Laboratory data

ZnS (P63mc, α (B4), 298 K) | experimental | elastic constant C12 58.5 GPa
CoO | experimental | elastic constant C12 144 GPa